Measured properties

composition, source, optical gap [eV]
"BN (P63/mmc, hexagonal, optical spectra)", experimental, 5.9
"SnS (film, orthorhombic, direct, 3% Sb doped, as deposited, Tauc plot, 298 K)", experimental, 1.7